KMnF3 | measured | static permittivity 9.49
Mn(NH4)2(SO4)2(H2O)6 (monoclinic, static (infinite wavelength), along b) | measured | static permittivity 6.83
Ba(Ni0.5W0.5)O3 (ceramic, at microwave frequency) | measured | static permittivity 18
Si (at 140 GHz, semi-insulating, 8e3 ohm cm) | measured | static permittivity 11.7
SbNbO4 (orthorhombic, along c) | measured | static permittivity 240
ZnSe (zincblende) | measured | static permittivity 9.2
SrTiO3 (nominally undoped, uncontrolled impurities, 300 K) | measured | static permittivity 280
InSb (77 K) | measured | static permittivity 17.78